Laboratory data

compound & method & isomer shift [mm/s] \\
\hline
Fe2F5(H2O)2 (Fe3+ site, relative to metallic iron at RT, for Fe, 80 K) & experiment & 0.56 \\
Fe1.6SiO4 (olivine, against Fe metal; octahedral Fe2+, for Fe, 290 K) & experiment & 1.13 \\
Fe6O4(OH)8CO3(H2O)3 (fully oxidised ferric carbonate green rust, Fe(III), distribution maximum, relative to alpha-Fe at room temperature, for Fe, 298 K) & experiment & 0.45 \\
Eu3O4 (Eu3+ site, relative to Eu2O3, for Eu, 298 K) & experiment & 0.67 \\